Mg (P63/mmc, hcp, self-diffusion, for Mg) | measured | diffusion prefactor D0 1 cm²/s
CdS (for Ag, 723 to 873 K) | measured | diffusion prefactor D0 0.007 cm²/s
Cu (infinite dilution, for Hg) | measured | diffusion prefactor D0 0.35 cm²/s
Xe (solid, for Xe) | measured | diffusion prefactor D0 7.3 cm²/s